compound	electron mobility (measured) [cm²/(V s)]
Si (Hall, 600 K)	200
InSb (1.7e+16 carriers per cm³, n-type, ohmic (low field), 77 K)	100000
InP (2.6e+07 carriers per cm³, Fe-doped semi-insulating, n-type, as grown)	1795
LiInSe2 (Pna21, orthorhombic)	137